Experimental results

When Al is measured, the work function is 4.21 eV.
Researchers measured C (film, graphene, 2 layers, CVD-grown, stacked by wet transfer) and found that its work function is 4.96 eV.
Researchers measured Ag and found that its work function is 4.5 eV.
Researchers measured Sc2O3 (effective work function at T, 1400 K) and found that its work function is 3.8 eV.
When W (average over surface orientations) is measured, the work function is 4.52 eV.
Researchers measured W (thermionic emitter) and found that its work function is 4.52 eV.
Researchers measured ZnO (film, ALD film) and found that its work function is 4.3 eV.
When Cu3BiS3 (wittichenite, after surface cleaning) is measured, the work function is 4.79 eV.
When Mo (Richardson plot value, 1300 to 2100 K) is measured, the work function is 4.37 eV.
Researchers measured W ((100) face, effective thermionic work function, best estimate from several measurements) and found that its work function is 4.58 eV.
When Pd (1550 K) is measured, the work function is 4.99 eV.
Researchers measured Si ((111) face, cleaved surface, p-type 200 ohm cm) and found that its work function is 4.8 eV.
Researchers measured Pt and found that its work function is 6.1 eV.
When CaO (Richardson constant A = 25.7 A/cm2/K2) is measured, the work function is 2.24 eV.
When AlSb ((110) face, n-type) is measured, the work function is 4.86 eV.
Researchers measured HoB6 (extrapolated to 0 K; increases linearly with temperature) and found that its work function is 3.42 eV.
Researchers measured C (monolayer, graphene, single layer, CVD-grown, wet-transferred) and found that its work function is 4.92 eV.
When BaO is measured, the work function is 1.7 eV.
Researchers measured SnO2 (film, 10% Mg-doped, spin-coated) and found that its work function is 5.49 eV.
Researchers measured W (Im-3m, (100) face, bcc) and found that its work function is 4.82 eV.
When LaB6 ((310) face, clean, bulk B/La = 6.09, 298 K) is measured, the work function is 2.5 eV.
Researchers measured W ((100) face, clean substrate before CO adsorption) and found that its work function is 4.9 eV.
Researchers measured Pb (polished solid, laser-cleaned, at 1 MV/m field, not Schottky-corrected, 298 K) and found that its work function is 3.93 eV.
When C ((100) face, diamond, clean hydrogen-free (2x1) surface) is measured, the work function is 5.3 eV.
When NbC (298 K) is measured, the work function is 4.02 eV.
When Cu (approximate, surface-state dependent) is measured, the work function is 4.84 eV.
Researchers measured SiC (F-43m, 3C, 300 K) and found that its work function is 5.2 eV.
Researchers measured Si and found that its work function is 4.52 eV.
Researchers measured Fe3O4 (magnetite, approximate value) and found that its work function is 5.2 eV.
When Ag (approximate, surface state affects value) is measured, the work function is 4.7 eV.
When ThO2 (thermionic cathode material) is measured, the work function is 2.78 eV.
When CeB6 (effective Richardson value with fitted prefactor A) is measured, the work function is 2.59 eV.